[lab-measured] BaCa(CO3)2 (at 589 nm, alstonite, mean value, least principal value): refractive index = 1.5